When Si3N4 (whisker) is measured, the density is 3.18 g/cm³.
When KBr is measured, the density is 2.756 g/cm³.
Researchers measured SrFe12O19 (P63/mmc, M-type (magnetoplumbite)) and found that its density is 5.04 g/cm³.
Researchers measured BaFe3(AsO4)2(OH)5 (R-3m, dussertite, X-ray density) and found that its density is 4.09 g/cm³.
Researchers measured Mo3Si and found that its density is 8.968 g/cm³.
Researchers measured Mo2B (tetragonal) and found that its density is 9.1 g/cm³.
Researchers measured Mn2(AsO4)(OH) (P21/c, sarkinite, from X-ray cell) and found that its density is 4.2 g/cm³.
Researchers measured CaHI (P4/nmm, PbFCl type) and found that its density is 3.76 g/cm³.
When Sr3B16O27(H2O)5 (veatchite) is measured, the density is 2.69 g/cm³.
Researchers measured AsS (realgar) and found that its density is 3.48 g/cm³.
When (NH4)2B4O5(OH)4(H2O)1.41 (orthorhombic) is measured, the density is 1.531 g/cm³.
Researchers measured Zn3P2 (P42/nmc, tetragonal) and found that its density is 4.54 g/cm³.